Values from experiment

- (Sm0.6Sr0.4)0.99Fe0.8Co0.2O3 (oxygen content 3-delta, 373 to 1273 K): linear thermal expansion coefficient (lab-measured) 20 10⁻⁶/K
- C (polycrystal, graphite, pyrolytic graphite, highly oriented, processed below 2500 C, in the basal plane, 533 K): linear thermal expansion coefficient (lab-measured) 0.36 10⁻⁶/K